Experimental results

Experiment gives W (298 K) an elastic constant C44 of 152 GPa. Experiment gives SrF2 (300 K) an elastic constant C44 of 31 GPa. Experiments find that MgO (Fm-3m, periclase, 80 K) has an elastic constant C44 of 157 GPa. Experiments find that NiSO4(H2O)7 (orthorhombic, 298 K) has an elastic constant C44 of 9.1 GPa. Experiments find that Zn (P63/mmc, hcp, 298 K) has an elastic constant C44 of 38 GPa. Experiment gives MgAl2O4 (Fd-3m, spinel, adiabatic, natural crystal disordered by heating, 23% inversion, 298 K) an elastic constant C44 of 156 GPa. Experiments find that KCl (293 K) has an elastic constant C44 of 6.2 GPa. Experiments find that TeO2 (paratellurite, constant electric field) has an elastic constant C44 of 26 GPa. Experiments find that NaBrO3 (298 K) has an elastic constant C44 of 15 GPa. Experiments find that Be (adiabatic, 298 K) has an elastic constant C44 of 162 GPa. Experiment gives Ag (fcc) an elastic constant C44 of 46 GPa. Experiments find that GaAs (4 K) has an elastic constant C44 of 60 GPa. Experiments find that NaCl (Fm-3m, rocksalt, adiabatic, 80 K) has an elastic constant C44 of 13 GPa. Experiment gives Ba2NaNb5O15 an elastic constant C44 of 65 GPa. Experiments find that NaMgF3 (perovskite, 298 K) has an elastic constant C44 of 47 GPa. Experiments find that Ti0.27V0.73 (Im-3m, bcc, 300 K) has an elastic constant C44 of 42 GPa. Experiments find that NiCr2O4 (Fd-3m, spinel) has an elastic constant C44 of 84 GPa. Experiment gives Nb0.079Mo0.921 (Im-3m, bcc, 300 K) an elastic constant C44 of 102 GPa. Experiments find that BaSO4 (baryte) has an elastic constant C44 of 12 GPa. Experiments find that Ni80P20 (amorphous, film, electroless film, transversely isotropic, axis 3 = growth direction, 303 K) has an elastic constant C44 of 35 GPa. Experiment gives NH4Al(SO4)2(H2O)12 (298 K) an elastic constant C44 of 8.1 GPa. Experiment gives RbF (Fm-3m, NaCl structure, adiabatic, extrapolated to 0 K, 0 K) an elastic constant C44 of 9.5 GPa. Experiment gives KI (extrapolated to 0 K, 0 K) an elastic constant C44 of 3.7 GPa. Experiment gives Nb (298 K) an elastic constant C44 of 28 GPa. Experiment gives Zn (P63/mmc, hcp, 298 K) an elastic constant C44 of 38 GPa. Experiments find that Li has an elastic constant C44 of 11 GPa. Experiments find that LiF (adiabatic, 300 K) has an elastic constant C44 of 63 GPa. Experiments find that LiH (7Li isotope, adiabatic, 298 K) has an elastic constant C44 of 46 GPa. Experiments find that BeO (P63mc, wurtzite (bromellite)) has an elastic constant C44 of 152 GPa. Experiment gives MnF2 (P42/mnm, rutile) an elastic constant C44 of 30 GPa. Experiments find that Na (cubic, adiabatic, 298 K) has an elastic constant C44 of 4.2 GPa. Experiment gives LiIO3 (α, constant electric field) an elastic constant C44 of 18 GPa.